Reported measurements

compound	quadrupole splitting (experimental) [mm/s]
SnSO4 (for Sn)	1
Gd2(SO4)3 (for Gd, 4.2 K)	1.83
Fe5HO8(H2O)4 (ferrihydrite, octahedral Fe3+, distribution fit, for Fe, 298 K)	0.62
YBa2Cu3O6.95 (polycrystal, orthorhombic-I, dilute 57Co/57Fe probe, main doublet, four-fold Cu(1) site, for Fe, 298 K)	2
Fe2O3 (γ (maghemite), tetrahedral Fe3+, magnetically split spectrum, for Fe, 298 K)	0.08
Mg0.6Zn0.4Fe2O4 (Fd-3m, spinel, octahedral B site, magnetic sextet, for Fe, 78 K)	0.01
CeFe4Sb12 (Im-3, filled skutterudite, for Fe)	0.406
FeN0.099 (austenite (fcc), Fe with 1 N neighbour; random-structure fit, for Fe)	0.39
TeO2 (for Te)	7.12
Zn0.84Mg0.16Fe(SO4)2(OH)(H2O)7 (P21/c, zincobotryogen, Fe3+, inner doublet, 36.3% of area, for Fe)	1.131
FePO4 (P3121, α, for Fe, 35 K)	0.7
FeF2 (for Fe, 4.2 K)	2.85
Na3Fe(CN)6(H2O) (for Fe)	0.38
Mg0.914Fe0.076Al1.999O4 (Fd-3m, spinel, tetrahedral Fe2+, minor doublet; natural, unannealed, for Fe, 150 K)	2.07
Ru(NH3)5(N2)Br2 (half e2qQ of the excited state, for Ru, 4.2 K)	0.26
Te3Cl2 (polycrystal, trigonal bipyramidal Te site, for Te, 4.2 K)	11
YFe2 (amorphous, for Fe, 80 K)	0.495
Gd2Fe14B (4e site, for Fe, 85 K)	0.762
FeNb0.6W0.4O4 (Fe3+ doublet, for Fe, 77 K)	0.57
La2Fe14B (16k2 site, for Fe, 298 K)	0.09
CaFeSi2O6 (pyroxene, octahedral Fe2+, for Fe, 298 K)	2.22
YBa2Cu2.955Fe0.045O7 (orthorhombic, site B, oxygen content nominally 7, for Fe)	0.41
Bi1.6Fe0.4Ti2O7 (Fd-3m, pyrochlore, Fe3+ doublet 2, B site, 22% fraction, for Fe, 298 K)	0.689
Al2Si2O5(OH)4 (kaolinite, dilute Fe3+ substituting for Al, for Fe, 4 K)	0.52